Laboratory data

[measured] CuInTe2 (in the basal plane, 300 K): electronic permittivity = 8.7